Laboratory data

compound, source, linear thermal expansion coefficient [10⁻⁶/K]
"Cu (Fm-3m, polycrystal, fcc, oxygen-free copper, 293 to 373 K)", measured, 16.92
"LaCrO3 (ceramic, 298 to 1273 K)", measured, 8
Zr (293 K), measured, 5.85
"GaN (hexagonal, along a)", measured, 5.59
"MgAl2O4 (Fd-3m, spinel, 300 K)", measured, 6.97
"La0.7Sr0.3CoO3 (ceramic, rhombohedral perovskite, oxygen content 3-delta, 298 to 1273 K)", measured, 14.8
"CuCo2O4 (spinel, listed for 800 °C)", measured, 11.4
"BeO (ceramic, mean)", measured, 8.8
Li (298 K), measured, 45.1
Nb (211.3 K), measured, 6.75
"SrTiO3 (supplier value, listed for cooling from 750 °C)", measured, 9
"Zn (along c, 273 to 573 K)", measured, 57.3
Pd (273 to 373 K), measured, 11.76
Li (100 K), measured, 23
"ZrW2O8 (P213, before ammoniation)", measured, -7.8
"U (Im-3m, γ, bcc)", measured, 22.5
"Al6Si2O13 (ceramic, mullite, 800 K)", measured, 5.2
"Lu2(WO4)3 (orthorhombic, along a, 293 to 1073 K)", measured, -9.9
"Cr2N (approximate value, 477 to 700 K)", measured, 8.1
"Ni (polycrystal, commercially pure, 293 to 473 K)", measured, 13.9
"Fe2TiO5 (pseudobrookite, Cmcm setting, along b, 293 to 1293 K)", measured, 10.1
"Ba3Gd3Co2Fe2Ni2O18 (double perovskite, oxygen-deficient (O6-delta), low-temperature range, 373 to 623 K)", measured, 15.2
"BeO (in the basal plane, 301 to 1145 K)", measured, 9.2
ZrN (293 to 723 K), measured, 6.13